Table 1. Band gap of some solids
Material	$E_g$ (eV)
PuAl2	0
Zr2Al	0
Al0.8Ga0.2Sb	1.49
hafnium trialuminide	0
Li3AlP2	2.75
C12A7	7.0